Values from experiment

| formula | bond length [Å], experimental |
|---|---|
| XeF2RuF5 (shorter of two Xe-F bonds, for Xe-F) | 1.87 |
| CrO2 (P42/mnm, rutile, two shorter bonds of the octahedron, for Cr-O) | 1.882 |
| CrF3 (rhombohedral, for Cr-F) | 1.9 |
| Y (P63/mmc, hcp, for Y-Y, 298 K) | 3.55 |
| Co3(AsO4)2 (P21/c, shortest Co-O at Co(2) site, for Co-O) | 2.042 |
| GeF4 (intramolecular bond in molecular crystal, for Ge-F) | 1.689 |
| YBa2Cu4O8 (Cmmm, Y-124, Cu1-O4 bond, two equal, for Cu-O) | 1.943 |
| (NH4)2Cu(SO4)2(H2O)6 (Tutton salt, Cu-O(8), intermediate bond, for Cu-O, 203 K) | 2.041 |